Experimental results

Nb6Cl14 (orthorhombic, to apex, within Nb6 octahedron, for Nb-Nb) was studied experimentally, and its bond length equals 2.89 Å. KH2PO4 (I-42d, tetragonal, for O-H, 132 K) was studied experimentally, and its bond length equals 1.07 Å. As measured, K2Cr3O9 (Cr(VI), tetrahedral, for Cr-O) is found to have a bond length of 1.65 Å. As measured, Li2CO3 (mean over LiO4 tetrahedron, for Li-O) is found to have a bond length of 1.97 Å. YBa2Cu3O6 (tetragonal, in-plane Cu2-O2 bond, for Cu-O) was studied experimentally, and its bond length equals 1.943 Å. As measured, K3Pd(SO3)2HCl2 (Cmc21, orthorhombic, for Pd-Cl) is found to have a bond length of 2.384 Å. As measured, ZnS (F-43m, zincblende, for Zn-S, 298 K) is found to have a bond length of 2.35 Å. As measured, Fe40Ni40B20 (amorphous, for Ni-B, 298 K) is found to have a bond length of 2 Å. CaB3O5(OH) (P21/c, fabianite, shortest B-O, trigonal B(3), for B-O) was studied experimentally, and its bond length equals 1.36 Å. CoSO4 (Cmcm, NiSO4 type, mean of six in MeO6 octahedron, for Co-O) was studied experimentally, and its bond length equals 2.07 Å. As measured, (NH4)2CuCl4 (Cmce, longer Cu-Cl distance within square-planar anion, for Cu-Cl) is found to have a bond length of 2.332 Å. Tl2Cu(CO3)2 (P21/c, within carbonate-bridged Cu2 pair, for Cu-Cu) was studied experimentally, and its bond length equals 2.583 Å. NH3OHCl (solid, mean, for N-H) was studied experimentally, and its bond length equals 1.04 Å. C (amorphous, film, a-C, sp2-bonded amorphous carbon, sp3 fraction 0%, for C-C) was studied experimentally, and its bond length equals 1.42 Å. NiO (for Ni-O) was studied experimentally, and its bond length equals 2.08 Å. Gd3Zn11 (Immm, La3Al11 type, for Gd-Zn) was studied experimentally, and its bond length equals 3.05 Å.